| composition | magnetic order, experimental |
|---|---|
| GaV5Se9 (powder) | ferromagnetic |
| Pb2MnNbO6 (perovskite) | antiferromagnetic |
| TbFeO3 (Pnma, weak ferromagnetic moment) | antiferromagnetic |
| UGa | antiferromagnetic |
| ErRh4B4 (primitive tetragonal) | ferromagnetic |
| Fe (Heisenberg) | ferromagnetic |
| LiMnFeF6 (powder, β, 4.2 K) | ferrimagnetic |
| SmBa2Cu3O6.9 (ordering of rare earth ions, oxygen content about 6.9) | antiferromagnetic |
| CrOBr (Pmmn, bulk) | antiferromagnetic |
| MnFe0.84Co0.11P0.51Si0.45B0.04 | ferromagnetic |
| DyPtSn (Fe2P type) | antiferromagnetic |
| CoPt (P4/mmm, CuAuI type, ordered) | ferromagnetic |
| Ru2MnGa (L21) | antiferromagnetic |
| CuNi0.5Mn1.5O4 (Fd-3m, spinel) | ferrimagnetic |
| SrRu0.6Ti0.4O3 (polycrystal) | ferromagnetic |
| BiFeO3 (perovskite, spiral spin modulation) | antiferromagnetic |
| CePt3Si (P4mm, tetragonal) | antiferromagnetic |
| PrCo2B2C | antiferromagnetic |
| Y2Fe14BH4.8 | ferromagnetic |
| Co2FeGa | ferromagnetic |
| Dy2O2Se (P-3m1) | antiferromagnetic |
| NpOs2 (Laves) | ferromagnetic |
| La0.75Sr0.25MnO3 | ferromagnetic |
| Fe3Al2Si3O12 (Ia-3d, almandine garnet) | antiferromagnetic |